Experimental results

formula, source, formation enthalpy [kJ/mol]
SnBr2 (298 K), lab-measured, -266.3
"Mg2Pb (Fm-3m, fluorite, 298 K)", lab-measured, -52.7
"Cu3Sn (ε, 298 K)", lab-measured, -33
"AgP2 (relative to white phosphorus, 298 K)", lab-measured, -44.8